- Al2O3 (ceramic, 99.5% purity, average of commercial products, 298 K): thermal conductivity (experimental) 29 W/(m K)
- NaCl (83 K): thermal conductivity (experimental) 37.7 W/(m K)
- Si3N4 (ceramic, hot-pressed with 1% MgO, typical value, 1273 K): thermal conductivity (experimental) 14.5 W/(m K)
- AlN (ceramic, sintered with 9% Y2O3-CaO-La2O3-CeO2-SiO2 additive, 98% dense): thermal conductivity (experimental) 92 W/(m K)
- Ce0.9Fe3CoSb12 (skutterudite, p-type, 700 K): thermal conductivity (experimental) 2.5 W/(m K)
- CuInSe2 (298 K): thermal conductivity (experimental) 3.7 W/(m K)
- Cu (673 K): thermal conductivity (experimental) 374 W/(m K)
- Cu0.581Ni0.419 (373 K): thermal conductivity (experimental) 26.7 W/(m K)
- Al2O3 (R-3c, ceramic, corundum, brick, density 3750 kg/m3, 873.15 K): thermal conductivity (experimental) 6.513 W/(m K)
- Re (373 K): thermal conductivity (experimental) 46.58 W/(m K)
- Si (film, n-type doped polysilicon): thermal conductivity (experimental) 29 W/(m K)
- Hf (with 2 at% Zr, 323 K): thermal conductivity (experimental) 22.32 W/(m K)
- Pd (fcc): thermal conductivity (experimental) 72 W/(m K)
- Ga2O3 (β, along [010], 300 K): thermal conductivity (experimental) 29.21 W/(m K)
- Au (283 to 370 K): thermal conductivity (experimental) 312.3 W/(m K)
- CaF2 (298 K): thermal conductivity (experimental) 9.71 W/(m K)
- K (278 K): thermal conductivity (experimental) 97.9 W/(m K)
- Cu (polycrystal, annealed): thermal conductivity (experimental) 400 W/(m K)
- Al2O3 (ceramic, 99.9% pure, MgO-doped, <0.1% porosity): thermal conductivity (experimental) 30 W/(m K)
- SiO2 (quartz, along c, 323 K): thermal conductivity (experimental) 12 W/(m K)
- Pb0.98Na0.02Se (lattice part, p-type, Na-doped PbSe, 298 K): thermal conductivity (experimental) 1.53 W/(m K)
- Si3N4 (ceramic, sintered with GdH2 additive, 24 h at 1900 °C): thermal conductivity (experimental) 134.9 W/(m K)
- Ti (P63/mmc, polycrystal, α (hcp), commercially pure grade 2, about 99.2% Ti): thermal conductivity (experimental) 16.4 W/(m K)
- Mg(NO3)2(H2O)6 (solid): thermal conductivity (experimental) 0.61 W/(m K)